formula & method & hole mass [m_e] \\
\hline
InP (F-43m, zincblende, averaged, light holes) & experiment & 0.12 \\
PbTe (weighted average) & experiment & 0.2 \\
GaN (approximate, heavy holes) & experiment & 0.75 \\
Sb2Te2.9Se0.1 (8.2e+19 carriers per cm³, density-of-states, second non-equivalent valence band extremum (md2), p-type, 100 K) & experiment & 1.4 \\
Si (density-of-states, light and heavy holes combined) & experiment & 0.59 \\
Pb0.97Na0.03Se (conductivity (susceptibility) mass, p-type, approximate, 298 K) & experiment & 0.5 \\
Sb2Te3 (R-3m, lower valence band, pocket principal axis m3) & experiment & 0.54 \\
InAs (F-43m, zincblende, density-of-states, heavy holes) & experiment & 0.36 \\
P (black phosphorus, photon energy 1.3-3.2 meV, along c) & experiment & 0.076 \\
CdTe (magnetic field along <100>, mass in plane normal to field, light holes) & experiment & 0.13 \\
AgBr (Fm-3m, rocksalt, band mass, L point, corrected for polaron coupling, longitudinal) & experiment & 1.2 \\
ZnSe (lightly doped, 300 K) & experiment & 0.6 \\
CdS (P63mc, wurtzite, along c) & experiment & 5 \\
InSb (density-of-states) & experiment & 0.39 \\
CoSb3 (4.1e+18 carriers per cm³, cyclotron mass, p-type) & experiment & 0.15 \\
GaAs (mean value) & experiment & 0.5 \\
PbTe (band edge, L valley, T <= 8 K, longitudinal) & experiment & 0.31 \\
SiC (P63mc, 4H, uppermost valence band, in the basal plane) & experiment & 0.66 \\
Si (density-of-states) & experiment & 0.56 \\
In0.98Mn0.02Sb (film, 1e+20 carriers per cm³, cyclotron mass in very high magnetic field, not band-edge mass, 121 K) & experiment & 0.051 \\
GaAs (F-43m, zincblende, conductivity, 300 K) & experiment & 0.34 \\
GaAs (F-43m, zincblende, band edge, heavy holes) & experiment & 0.5 \\
Ga0.47In0.53As (heavy holes) & experiment & 0.47 \\
CrSi2 (density-of-states, approximate) & experiment & 5 \\